Ag₆HgSiSe₆ possesses a gap of about 1.0 eV.

Co₂Si has a gap of 0 eV. It is a metal.

Take the gap of Ce₆Si₄S₁₇ to be about 2.56 eV.

ReSi1.75 is known to have a gap of 0.15 eV.